Experimental results

According to lab measurements, YBa2Cu3O7 (film, zero resistance, transition width 1.2 K, on (100) SrTiO3) has a superconducting temperature of 89 K. According to lab measurements, YBa2Cu3O6.55 has a superconducting temperature of 57 K. According to lab measurements, Tl2Ba2CuO6 (approximate maximum value) has a superconducting temperature of 92 K. In the laboratory, Hg0.8Tl0.2Ba2CaCu2O6.941 (ceramic, oxygen annealed) shows a superconducting temperature of 107 K.